Reported measurements

PuU (zeta, cubic, may be tetragonal) | measured | unit cell a = 10.664 Å
MgAl2O4 (Fd-3m, spinel, sample treated at 2100 C) | measured | unit cell a = 8.084 Å
U3O8 (α) | measured | unit cell a = 6.716 Å, b = 11.96 Å, c = 4.147 Å
SrGa2S4 (orthorhombic) | measured | unit cell a = 20.84 Å, b = 20.49 Å
Ni13P3Sn8 (powder, T4, triclinic Ni13P3Sn8 type) | measured | unit cell b = 21.318 Å
SrSe (Fm-3m, B1) | measured | unit cell a = 6.226 Å
CaAl2Si6O16(H2O)5 (epistilbite) | measured | unit cell b = 17.73 Å, c = 10.21 Å
Sr10(PO4)2(SO4)2(SiO4)2F2 (P63/m, apatite) | measured | unit cell a = 9.787 Å, c = 7.33 Å
MgB4O7 (orthorhombic) | measured | unit cell a = 8.596 Å, b = 13.729 Å, c = 7.956 Å
HgO2 (α) | measured | unit cell a = 4.47 Å, b = 5.459 Å, c = 3.519 Å
KPaF6 (orthorhombic) | measured | unit cell a = 5.64 Å, b = 11.54 Å, c = 7.98 Å
SmVO4 (I41/amd) | measured | unit cell a = 7.265 Å, c = 6.389 Å
Ca1.54Mn1.46Fe(PO4)3 (alluaudite type) | measured | unit cell a = 12.349 Å, b = 12.657 Å, c = 6.465 Å
TlBa2Ca3Cu4O11 (P4/mmm, 1234) | measured | unit cell a = 3.85 Å, c = 19.1 Å
EuNi9In2 (P4/mbm, YNi9In2 type) | measured | unit cell a = 8.246 Å, c = 4.84 Å
AgI (Im-3m, α, 513 K) | measured | unit cell a = 5.079 Å